Li2ZnSiS4 is a wide-gap material with a forbidden gap of 3.9 eV.

Take the forbidden gap of Mg2SiO4 to be 8.7 eV.

CePt3Si is metallic, so its forbidden gap is 0 eV.

Consider FeSi, which has a forbidden gap of approximately 0.06 eV.